Cu3YS3
Gap: 1.78 eV

Mg2YVO6
Gap: 2.9 eV